The band gap is 0 eV for Ce7Ni3 and 0.27 eV for U3Ni3Sb4.